composition & method & hole mobility [cm²/(V s)] \\
\hline
Si (purest material available, drift, 300 K) & experiment & 480 \\
InP (relatively pure material, 300 K) & experiment & 150 \\
Se (amorphous, 300 K) & experiment & 0.15 \\
CsPbI3 (1D perovskite) & experiment & 30.4 \\
GaP (p-type layer, Zn-implanted 2e15 cm-2 at 150 keV, annealed 900 C, Hall, 298 K) & experiment & 34 \\
Cu2O (Pn-3m, cuprite) & experiment & 57 \\
Bi0.96Pb0.04CuSeO (polycrystal, 5.6e+20 carriers per cm³, Hall, 300 K) & experiment & 4.1 \\
HgIn2Te4 & experiment & 140 \\
PbTe (rock salt, 300 K) & experiment & 840 \\
GaAs (film, epitaxial film, maximum reported) & experiment & 400 \\
CdP4 (monoclinic) & experiment & 600 \\
ZnO (P-doped p-type, highest reported, about 1 is more common, 298 K) & experiment & 39.3 \\